## Hg6Si2O7 (at 589 nm, least principal value)
Measured results
refractive index: 2.1

## PbCl2 (at 589 nm, orthorhombic, middle principal value, 298 K)
Measured results
refractive index: 2.2

## Mg(NO3)2(H2O)6 (P21/c, at 589 nm, nitromagnesite, greatest principal value)
Measured results
refractive index: 1.5

## ZnS (polycrystal, pressed infrared optical material)
Measured results
refractive index: 2.2